Reported measurements

[measured] Si3N4 (ceramic, sintered, porosity below 2%): Young's modulus = 310 GPa
[measured] Ta: Young's modulus = 191 GPa
[measured] Al2O3 (ceramic, pressureless-sintered tape, average over loads): Young's modulus = 384 GPa
[measured] Dy (derived from other measured elastic data): Young's modulus = 63.1 GPa
[measured] Ti (polycrystal, isostatically pressed and sintered powder, 95-98% dense, 773 K): Young's modulus = 76.492 GPa
[measured] Al3Ni5 (Cmmm): Young's modulus = 196 GPa
[measured] Ti (298 K): Young's modulus = 107.87 GPa
[measured] Ti (commercially pure grades 1-4): Young's modulus = 108 GPa
[measured] C (P63/mmc, graphite, in the basal plane): Young's modulus = 1000 GPa
[measured] AlN (ceramic): Young's modulus = 319 GPa
[measured] Al2O3 (ceramic, 99.9% alumina): Young's modulus = 400 GPa
[measured] Zr60Al10Co3Ni9Cu18 (amorphous, bulk metallic glass): Young's modulus = 97 GPa